Reported measurements

| formula | Young's modulus [GPa], experimental |
|---|---|
| Mo (bcc, 294 K) | 317 |